Measured properties

When FeSiO3 (ferrosilite (orthorhombic pyroxene), 298 K) is measured, the elastic constant C22 is 136 GPa.
Researchers measured Mn2SiO4 (600 K) and found that its elastic constant C22 is 157 GPa.
Researchers measured Na2Al2Si3O10(H2O)2 (natrolite) and found that its elastic constant C22 is 63.2 GPa.
Researchers measured KNbO3 (constant electric field, 298 K) and found that its elastic constant C22 is 273 GPa.